Values from experiment

Experiments find that Ag0.972Cu0.028 (for Ag, 963 to 1053 K) has a diffusion prefactor D0 of 0.07 cm²/s.
Experiments find that La (polycrystal, γ, for Ce, 1139 to 1170 K) has a diffusion prefactor D0 of 0.018 cm²/s.
Experiment gives Ag (for Fe, 992 to 1201 K) a diffusion prefactor D0 of 2.4 cm²/s.
Experiment gives Mg (for Ag, in the basal plane, 752 to 913 K) a diffusion prefactor D0 of 17.9 cm²/s.
Experiment gives Ni (for S, 1073 to 1273 K) a diffusion prefactor D0 of 0.2 cm²/s.
Experiment gives H2 (solid, self-diffusion, uncertainty at least 100%, for H2, 10 to 14 K) a diffusion prefactor D0 of 0.003 cm²/s.
Experiment gives GaAs (with Q = 3.4 eV, for Cr) a diffusion prefactor D0 of 630000 cm²/s.
Experiment gives Zr (Im-3m, polycrystal, β, for Be, 1188 to 1573 K) a diffusion prefactor D0 of 0.0833 cm²/s.
Experiment gives Ni0.507Al0.493 (δ, for Co, 1423 to 1623 K) a diffusion prefactor D0 of 57.7 cm²/s.
Experiment gives Pb (polycrystal, for Tl, 480 to 596 K) a diffusion prefactor D0 of 0.511 cm²/s.
Experiments find that SiO2 (amorphous, for Ni) has a diffusion prefactor D0 of 7.2e-10 cm²/s.
Experiment gives Fe0.945Ni0.055 (γ, for Ni, 1425 to 1673 K) a diffusion prefactor D0 of 2.1 cm²/s.
Experiment gives Al2O3 (R-3c, α, single crystal and polycrystal, for Ag, 1073 to 1773 K) a diffusion prefactor D0 of 2.4 cm²/s.
Experiments find that KCl (for Au) has a diffusion prefactor D0 of 11 cm²/s.
Experiments find that Ag0.542Mg0.458 (Pm-3m, B2, for Ag, 773 to 973 K) has a diffusion prefactor D0 of 1.53 cm²/s.
Experiments find that Si (for W, 1126 to 1576 K) has a diffusion prefactor D0 of 9e-06 cm²/s.
Experiments find that Mg1.88Fe0.12SiO4 (olivine, chemical diffusion, for Ni, along b, 1422 to 1507 K) has a diffusion prefactor D0 of 0.34 cm²/s.
Experiments find that Ni3Al (for Ni) has a diffusion prefactor D0 of 0.019 cm²/s.
Experiments find that Si (crystal preannealed at 1350 C, for O, 543 to 673 K) has a diffusion prefactor D0 of 0.17 cm²/s.
Experiment gives Ti (polycrystal, β, second (low-Q) term of two-exponential fit, for Sn, 1226 to 1868 K) a diffusion prefactor D0 of 0.00038 cm²/s.
Experiment gives Fe (α, chemical diffusion, dilute solute, for C, 313 to 623 K) a diffusion prefactor D0 of 0.00394 cm²/s.
Experiment gives C (for Ag, in the basal plane, 1023 to 1323 K) a diffusion prefactor D0 of 9280 cm²/s.
Experiments find that Al2O3 (ceramic, tritium, for H, 873 to 1273 K) has a diffusion prefactor D0 of 0.0735 cm²/s.
Experiment gives Fe (α, approximate value, for Fe) a diffusion prefactor D0 of 1.9 cm²/s.